[experimental] CaCO3 (Pnma, aragonite, principal axis 2): linear thermal expansion coefficient = 16 10⁻⁶/K
[experimental] BeAl2O4 (Cr-doped (alexandrite), along b): linear thermal expansion coefficient = 6.1 10⁻⁶/K
[experimental] Ba2NaNb5O15 (along a, 773 to 823 K): linear thermal expansion coefficient = 8.3 10⁻⁶/K
[experimental] Si3N4 (ceramic, 97% dense, 293 to 773 K): linear thermal expansion coefficient = 2.4 10⁻⁶/K
[experimental] Be (along c, 291 to 727 K): linear thermal expansion coefficient = 13 10⁻⁶/K
[experimental] U (α, along c, 293 to 773 K): linear thermal expansion coefficient = 28 10⁻⁶/K
[experimental] NiO (293 K): linear thermal expansion coefficient = 10 10⁻⁶/K
[experimental] TiC (average value): linear thermal expansion coefficient = 7.4 10⁻⁶/K
[experimental] FeF2 (peak of lambda anomaly at Neel temperature, along c, 78.2 K): linear thermal expansion coefficient = 152 10⁻⁶/K
[experimental] MgFeTaO5 (pseudobrookite, Cmcm setting, along a, 293 to 793 K): linear thermal expansion coefficient = 1.2 10⁻⁶/K
[experimental] Ba0.5Sr0.5Co0.8Fe0.2O3 (oxygen-deficient, O3-delta): linear thermal expansion coefficient = 20 10⁻⁶/K
[experimental] W (2300 to 2600 K): linear thermal expansion coefficient = 8 10⁻⁶/K